Experimental results

compound	extinction coefficient (measured)
Nb (at 632.8 nm)	3.6
Cr (at 1240 nm)	4.43